Q: What resistivity has been measured for Pu0.965Ga0.035 (δ, 473 K)?
A: 108 μΩ cm.